Values from experiment

compound & method & unit cell \\
\hline
PuO2 (cubic) & experiment & a = 5.396 Å \\
SmB66 (cubic) & experiment & a = 23.48 Å \\
CoP3 (powder, skutterudite, 298 K) & experiment & a = 7.707 Å \\
UPt3 (P63/mmc, Ni3Sn type) & experiment & a = 5.75 Å \\
HgBi2S4 (grumiplucite) & experiment & c = 13.967 Å \\
KClO4 (HO5 type (cubic), 598 K) & experiment & a = 7.49 Å \\
SrCuScS3 (SrCuLuS3 type) & experiment & a = 3.832 Å, b = 12.85 Å, c = 9.715 Å \\
SiO2 (α-tridymite, orthorhombic, pseudo-hexagonal cell) & experiment & a = 9.88 Å, b = 17.1 Å, c = 16.3 Å \\
MnI2 (P-3m1, CdI2 type (C6)) & experiment & a = 4.17 Å, c = 6.83 Å \\
Nd3Br(SiS4)2 & experiment & a = 15.614 Å, b = 7.66 Å, c = 10.853 Å \\
Ni10P3Sn (T1, Ni10P3Sn type, annealed at 850 C, multiphase sample) & experiment & c = 9.625 Å \\
Au (face-centered cubic, printed as angstrom, possibly old kX scale, 293 K) & experiment & a = 4.07 Å \\
WO3 (orthorhombic, phase stable from 310 to 730 C) & experiment & a = 7.34 Å, b = 7.55 Å, c = 3.86 Å \\
MnP (B31) & experiment & a = 5.91 Å, b = 5.27 Å, c = 3.17 Å \\
LaB6 (cubic) & experiment & a = 4.157 Å \\
InN & experiment & a = 3.54 Å, c = 5.7 Å \\